Table 5. Bandgap of some solids
Material	$E_g$ (eV)
Rh2Sr	0
RhTa	0
RhAsS	1.2
RhSi3Th	0